As measured, NpP is found to have a Néel temperature of 130 K. ThMn2Si2 (I4/mmm, ThCr2Si2 type) was studied experimentally, and its Néel temperature equals 483 K. URu2Si2 (tetragonal, approximate, onset of magnetic Bragg reflection) was studied experimentally, and its Néel temperature equals 17 K. MnS (Fm-3m, NaCl type) was studied experimentally, and its Néel temperature equals 137 K. As measured, LaFeO3 (film, orthorhombic, epitaxially strained film on SrTiO3(001), mean-field extrapolation to zero XMLD) is found to have a Néel temperature of 670 K. Ca2CoReO6 was studied experimentally, and its Néel temperature equals 130 K. TbFeO3 (orthoferrite) was studied experimentally, and its Néel temperature equals 647 K. LaFeO3 (approximate) was studied experimentally, and its Néel temperature equals 750 K. SrHo2O4 (Pnma, CaFe2O4 type, quasi-long-range order) was studied experimentally, and its Néel temperature equals 0.66 K. DyNi2B2C (I4/mmm) was studied experimentally, and its Néel temperature equals 10.6 K. As measured, Gd2O3 (approximate) is found to have a Néel temperature of 1.6 K. FeGe (approximate) was studied experimentally, and its Néel temperature equals 411 K. Mn3B4 (Immm, Ta3B4 type) was studied experimentally, and its Néel temperature equals 392 K. As measured, Ca3Mn2O7 (ceramic, approximate) is found to have a Néel temperature of 130 K. CeAg2In (Fm-3m, L2_1 (Heusler)) was studied experimentally, and its Néel temperature equals 2.5 K. As measured, Cr2O3 is found to have a Néel temperature of 306.99 K. DyCu2Ge2 was studied experimentally, and its Néel temperature equals 8 K. RuSr2GdCu2O8 (Ru sublattice ordering) was studied experimentally, and its Néel temperature equals 136 K. Fe2TiO4 was studied experimentally, and its Néel temperature equals 140 K. FeCl2 (CdCl2 type) was studied experimentally, and its Néel temperature equals 23.5 K. As measured, CeRhIn5 is found to have a Néel temperature of 3.8 K. USb (varies with specimen stoichiometry) was studied experimentally, and its Néel temperature equals 213 K. KCoF3 (perovskite) was studied experimentally, and its Néel temperature equals 109.5 K. Ba2GdRuO6 (double perovskite) was studied experimentally, and its Néel temperature equals 48 K.